By experiment, one obtains for PbCrO4 (mean over range, 292 to 323 K) a heat capacity of 29 cal/(mol K).
By experiment, one obtains for Al2SiO5 (kyanite, 298 K) a heat capacity of 29 cal/(mol K).
By experiment, one obtains for PbCl2 (298 K) a heat capacity of 18 cal/(mol K).
By experiment, one obtains for Mg2Si (293 K) a heat capacity of 18 cal/(mol K).
Measurements on Au (298 K) yield a heat capacity of 6 cal/(mol K).
Measurements on Zn(OH)2 (290 to 323 K) yield a heat capacity of 18 cal/(mol K).
By experiment, one obtains for Dy (273 to 373 K) a heat capacity of 6.5 cal/(mol K).
Measurements on Ce (298.16 K) yield a heat capacity of 6.2 cal/(mol K).